Experimental results

composition	density (experimental) [g/cm³]
V (bcc, 298 K)	6
As2S3 (orpiment)	3.4
Ag0.5Pb1.75GeSe4 (cubic, X-ray density)	6.879
CaB2O4(H2O)3 (nifontovite)	2.36